Values from experiment

- Ba4Zn1.6Co0.4Fe36O60 (U-type, 298 K): saturation magnetisation (experimental) 0.3405 T
- Fe0.942Si0.058 (3 wt% Si): saturation magnetisation (experimental) 1.95 T
- MnFe2O4 (spinel, saturation): saturation magnetisation (experimental) 0.5 T
- Ni: saturation magnetisation (experimental) 0.6556 T
- YCo5 (P6/mmm, CaCu5 type, along c, 0 K): saturation magnetisation (experimental) 1.16 T
- Mn1.4Fe1.6O4 (77 K): saturation magnetisation (experimental) 0.485 T
- Co72.5Si12.5B15 (amorphous, as-quenched wire): saturation magnetisation (experimental) 0.64 T
- SrFe12O19 (0 K): saturation magnetisation (experimental) 0.677 T
- Fe0.9O (film, low temperature, anomalous ferromagnetic-like off-stoichiometric sputtered film, antiferromagnetic in bulk): saturation magnetisation (experimental) 0.276 T
- Fe81Ga19 (film, 110 nm nanocrystalline sputtered film on Si(100), compressively stressed): saturation magnetisation (experimental) 1.63 T
- GdMn2 (0 K): saturation magnetisation (experimental) 0.27 T
- MgFe2O4 (spinel): saturation magnetisation (experimental) 0.12 T
- Ni (along [111], 286.66 K): saturation magnetisation (experimental) 0.62 T
- Fe0.452Ni0.548: saturation magnetisation (experimental) 1.5 T
- CoFe2O4 (spinel, saturation): saturation magnetisation (experimental) 0.53 T
- BaFe12O19 (P63/mmc, M structure (magnetoplumbite), 293 K): saturation magnetisation (experimental) 0.463 T
- EuO (extrapolated to 0 K, 0 K): saturation magnetisation (experimental) 2.41 T
- La0.7Sr0.3MnO3 (film, strained epitaxial film on SrTiO3(001), with oxide islands and Ruddlesden-Popper inclusions): saturation magnetisation (experimental) 0.741 T
- Ni0.6Zn0.4Fe2O4 (film, spinel, 10-12 um PLD film on MgO (100) grown at 700 C, nominal composition, near-bulk value): saturation magnetisation (experimental) 0.5 T
- Eu0.8Tm2.2Fe4.5Ga0.5O12 (film, garnet): saturation magnetisation (experimental) 0.0708 T
- Mn1.8Fe1.2O4 (88 K): saturation magnetisation (experimental) 0.339 T
- MgFe2O4 (spinel, depends on heat treatment, 298 K): saturation magnetisation (experimental) 0.145 T
- Fe: saturation magnetisation (experimental) 2.12 T
- Ni0.78Fe0.22 (nominal 78%Ni-22%Fe, 300 K): saturation magnetisation (experimental) 1.05 T
- Ba2Mg2Fe12O22 (Y-type hexagonal ferrite, 293 K): saturation magnetisation (experimental) 0.15 T
- Mg0.5Mn0.5Fe2O4 (ceramic, spinel): saturation magnetisation (experimental) 0.27 T
- SmCo2.5Ni2.5 (4.2 K): saturation magnetisation (experimental) 0.656 T
- Gd3Fe5O12 (Ia-3d, garnet, near compensation point at 15 C, 298 K): saturation magnetisation (experimental) 0.01 T
- Y2.35Eu0.65Ga1.15Fe3.85O12 (film, nominal composition, epitaxial garnet film): saturation magnetisation (experimental) 0.0183 T
- Fe (polycrystal, commercial ingot iron, saturation induction, 298 K): saturation magnetisation (experimental) 2.16 T
- Fe3O4 (spinel): saturation magnetisation (experimental) 0.62 T
- Y2.9Ca0.1Fe4.2Ge0.1In0.7O12 (Ia-3d, ceramic, garnet): saturation magnetisation (experimental) 0.152 T